Laboratory data

When La0.6Sr0.4Ga0.7Zr0.3O3 (ceramic, orthorhombic perovskite, oxygen-deficient, O3-delta, 298 K) is measured, the unit cell is a = 7.928 Å, b = 5.61 Å, c = 5.603 Å.

Researchers measured Pb2(TeO3)(SO4) (adanite, monoclinic) and found that its unit cell is a = 7.383 Å.

When In2CaS4 (Fd-3m, spinel structure) is measured, the unit cell is a = 10.8 Å.

When Ca6Bi2Na2(PO4)6F2 (P63/m, apatite) is measured, the unit cell is a = 9.449 Å, c = 6.952 Å.